Laboratory data

compound	density (lab-measured) [g/cm³]
Al(NO3)3(H2O)9 (298 K)	1.72
WB2 (hexagonal)	13.6
Cu1.94Mg1.06Ba6Sn4S16 (calculated from X-ray cell)	4.215
NaMn2(Si3BO9)(OH)2(H2O)2 (P-1, nolzeite, calculated from cell and empirical composition)	2.79